In the laboratory, MoCl3 (C2/m, α, within Mo pairs, for Mo-Mo) shows a bond length of 2.8 Å.

According to lab measurements, (NH4)2SnBr6 (for Sn-Br) has a bond length of 2.6 Å.

According to lab measurements, CsSn3F5.5Br1.5 (shortest bond at Sn3 site, for Sn-F) has a bond length of 2.1 Å.

According to lab measurements, CrF2 (monoclinic distorted rutile, longest of three pairs of bonds, for Cr-F) has a bond length of 2.4 Å.

In the laboratory, SbCl5 (equatorial bonds, molecular crystal, for Sb-Cl) shows a bond length of 2.3 Å.

According to lab measurements, KBr (for K-Br) has a bond length of 3.3 Å.

According to lab measurements, V (for V-V) has a bond length of 2.6 Å.

According to lab measurements, Zr (Im-3m, β, bcc, phase stable above 867 C, for Zr-Zr) has a bond length of 3.1 Å.

According to lab measurements, CoF2 (P42/mnm, rutile, for Co-F) has a bond length of 2 Å.

In the laboratory, Hg9P5I6 (P21/c, for Hg-Hg) shows a bond length of 2.5 Å.

In the laboratory, HgCr2S4 (Fd-3m, powder, spinel, octahedral site, for Cr-S) shows a bond length of 2.4 Å.

According to lab measurements, Pb2(UO2)3(PO4)2(OH)4(H2O)3 (dumontite, uranyl bond, same at both U sites, for U-O) has a bond length of 1.8 Å.

In the laboratory, LiH (fcc, for Li-H) shows a bond length of 2 Å.

According to lab measurements, Ni4.6Si2B (I4/mcm, W5Si3 type, for Ni-B) has a bond length of 2.2 Å.

In the laboratory, Cs2CuBr4 (Pnma, shortest in distorted tetrahedron, for Cu-Br) shows a bond length of 2.4 Å.

In the laboratory, Co2(OH)3Cl (R-3m, powder, Co(II)-Cl distance, for Co-Cl) shows a bond length of 2.5 Å.

In the laboratory, Ge (diamond structure, for Ge-Ge) shows a bond length of 2.4 Å.

According to lab measurements, Pd5B2 (C2/c, Mn5C2 type, shortest, for Pd-Pd) has a bond length of 2.7 Å.

According to lab measurements, In (I4/mmm, tetragonal A6, for In-In, 293 K) has a bond length of 3.2 Å.

In the laboratory, BaRhO3 (P63/mmc, 4H, shorter of two sets of three, for Rh-O) shows a bond length of 2 Å.

According to lab measurements, AlCl3(H2O)6 (water O-H, H-bond O...Cl 3.020 A, for O-H) has a bond length of 1 Å.

According to lab measurements, Li5AuO4 (Immm, powder, Li2PdO2 type, for Au-O) has a bond length of 2 Å.

In the laboratory, Cs (bcc, for Cs-Cs) shows a bond length of 5.3 Å.

In the laboratory, LiKPO3F(H2O) (P21/c, for P-F) shows a bond length of 1.6 Å.

In the laboratory, V3O5 (P2/c, low-temperature monoclinic, V(22)-O(22), two bonds, for V-O, 298 K) shows a bond length of 2 Å.

In the laboratory, V3O5 (P2/c, low-temperature monoclinic, V(11)-O(11), for V-O, 298 K) shows a bond length of 1.7 Å.

According to lab measurements, CaCu3Ti4O12 (Im-3, powder, CaCu3Ti4O12 type, for Cu-O) has a bond length of 2 Å.

According to lab measurements, Rb(UO2)(NO3)3 (mean of 14 neighbours, for Rb-O) has a bond length of 3.2 Å.

According to lab measurements, HfF4 (for Hf-F) has a bond length of 2.1 Å.

In the laboratory, KLuNb6Cl18 (mean, inner Cl ligand, for Nb-Cl) shows a bond length of 2.5 Å.

According to lab measurements, Ce (Fm-3m, γ (fcc, A1), for Ce-Ce, 293 K) has a bond length of 3.6 Å.

According to lab measurements, EuErCuS3 (Pnma, Eu2CuS3 type, average over coordination polyhedron, for Cu-S) has a bond length of 2.4 Å.